composition & method & ferroelectric Curie temperature [K] \\
\hline
BaTiO3 (cubic to tetragonal, on cooling) & experiment & 393 \\
Ba0.9Ca0.1Ti0.9Zr0.1O3 (ceramic, perovskite) & experiment & 376 \\
LiNbO3 (0.8 mol% MgO-doped, stoichiometric) & experiment & 1479 \\
K0.5Na0.5NbO3 (ceramic, tetragonal to cubic transition, approximate) & experiment & 683 \\
(NH4)2BeF4 (improper, incommensurate to commensurate lock-in transition) & experiment & 174 \\
GeTe & experiment & 700 \\
Ca0.28Ba0.72Nb2O6 (permittivity peak at lowest frequency, slightly diffuse transition) & experiment & 552 \\
SrTiO3 (oxygen-18 isotope substituted, relaxor, approximate) & experiment & 23 \\
Ba2NaNb4.75Ta0.25O15 (tungsten bronze) & experiment & 786 \\
Nd0.45Y0.55MnO3 (approximate, onset of cycloidal spin order) & experiment & 24 \\
TbMnO3 (Pnma, orthorhombic, approximate, polarisation along c) & experiment & 30 \\
BiMnO3 (perovskite) & experiment & 760 \\
PbSc0.275Ta0.275Ti0.45O3 (perovskite, morphotropic phase boundary composition) & experiment & 478 \\
BiFeO3 (R3c, rhombohedrally distorted perovskite, bulk, approximate) & experiment & 1103 \\
BaTiO3 (doped with 1-2% Sn) & experiment & 390 \\
AgNbO3 (weak ferroelectric M1 phase below this, from antiferroelectric M2) & experiment & 340 \\